## TiO2 (approximate, solar cell photoanode)
Measured results
electron affinity: 4.2 eV

## ZnTe
Measured results
electron affinity: 3.53 eV

## Na2KSb (Cs-treated photocathode)
Measured results
electron affinity: 0.55 eV

## InP (zincblende, 300 K)
Measured results
electron affinity: 4.4 eV

## Na2KSb (film, p-type, without Cs treatment)
Measured results
electron affinity: 0.7 eV

## CdSnP2
Measured results
electron affinity: 4.41 eV

## ZnO (approximate)
Measured results
electron affinity: 4.2 eV

## GaN ((0001) face, p-type, residual surface oxygen and carbon)
Measured results
electron affinity: 4 eV